Values from experiment

CrOCl (at low temperatures) | measured | magnetic order antiferromagnetic
Gd5Ge2(Si0.60Sn0.40)2 (Pnma, polycrystal, Gd5Si4 type, orthorhombic type I) | measured | magnetic order ferromagnetic
ErAu2 | measured | magnetic order antiferromagnetic
CrBe12 (itinerant ferromagnet) | measured | magnetic order ferromagnetic